Values from experiment

As measured, CdTe (film, 0.9 um thick film on Al) is found to have a zone-centre TO phonon of 139 cm⁻¹.
HgTe (300 K) was studied experimentally, and its zone-centre TO phonon equals 118 cm⁻¹.